Experimental results

- NdFeAsO (P4/nmm, polycrystal, ZrCuSiAs type, sintered pellet, 300 K): resistivity (measured) 4000 μΩ cm
- Mo2C (298 K): resistivity (measured) 98 μΩ cm
- Ni0.478Fe0.522 (polycrystal, solid solution, composition converted from nominal wt%, annealed in H2 at 1140 C): resistivity (measured) 48 μΩ cm
- Al (373 K): resistivity (measured) 3.481 μΩ cm
- Ag (Fm-3m, fcc, 293 K): resistivity (measured) 1.586 μΩ cm
- W (pure bulk, 300 K): resistivity (measured) 5.44 μΩ cm
- Nb0.1V0.9 (arc-melted, annealed, 300 K): resistivity (measured) 20 μΩ cm
- Ag (bulk metal): resistivity (measured) 1.6 μΩ cm
- W (195 K): resistivity (measured) 3.2 μΩ cm
- Pt0.678Rh0.322 (273 K): resistivity (measured) 19 μΩ cm
- Pt0.958W0.042 (273 K): resistivity (measured) 36 μΩ cm
- Sn (90 K): resistivity (measured) 3.4014 μΩ cm
- Cu0.0304Au0.9696 (350 K): resistivity (measured) 4.03 μΩ cm
- Ni78Si8B14 (amorphous, metallic glass, 298 K): resistivity (measured) 98 μΩ cm
- Al (bulk, 293 K): resistivity (measured) 2.65 μΩ cm
- Pt (99.99% pure, 293 K): resistivity (measured) 9.83 μΩ cm